Laboratory data

Fe0.53Al0.47 (B2) | measured | vacancy formation energy 74 kJ/mol